## La0.65Ca0.3MnO3 (orthorhombic perovskite, 298 K)
Experimental results
unit cell: a = 5.454 Å, b = 5.466 Å, c = 7.692 Å

## NdB6 (cubic)
Experimental results
unit cell: a = 4.126 Å

## HoFe11TiN (I4/mmm, ThMn12 type)
Experimental results
unit cell: a = 8.63 Å, c = 4.81 Å

## KLi2AlSi4O10F2 (polylithionite-1M, 298 K)
Experimental results
unit cell: a = 5.19 Å, b = 8.97 Å, c = 10.03 Å

## Ag6(B12O18(OH)6)(H2O)3
Experimental results
unit cell: a = 11.784 Å, b = 10.654 Å, c = 10.116 Å

## Fe9S10 (intermediate pyrrhotite 5C, hexagonal)
Experimental results
unit cell: a = 6.88 Å, c = 28.7 Å

## Rb0.53Co(Fe(CN)6)0.8(H2O)3.4 (powder, face-centered cubic Prussian blue type)
Experimental results
unit cell: a = 9.96 Å

## Ni0.77Al0.18Fe0.05 (Pm-3m, L1_2, gamma' phase in as-cast two-phase alloy)
Experimental results
unit cell: a = 3.58 Å

## KF (Fm-3m, cubic NaCl)
Experimental results
unit cell: a = 5.348 Å

## Cu3As (hexagonal)
Experimental results
unit cell: a = 7.102 Å, c = 7.235 Å

## HoN (Fm-3m, NaCl type)
Experimental results
unit cell: a = 4.877 Å

## Fe3O4 (Fd-3m, powder, spinel, 298 K)
Experimental results
unit cell: a = 8.378 Å

## Yb (Im-3m, bcc (W type), phase stable above 795 C)
Experimental results
unit cell: a = 4.44 Å

## YbB6 (Pm-3m, cubic)
Experimental results
unit cell: a = 4.14 Å

## SiC (α, hexagonal)
Experimental results
unit cell: a = 3.073 Å

## Ti0.67Fe0.33Os2RhB2 (P-62m, 298 K)
Experimental results
unit cell: a = 8.815 Å, c = 3.028 Å